- MgCO3(H2O)5 (P21/m, at 589 nm, lansfordite, middle principal value): refractive index (experimental) 1.469